Pb5(VO4)3Cl (at 589 nm, vanadinite, greatest principal value) by measurement -> refractive index 2.35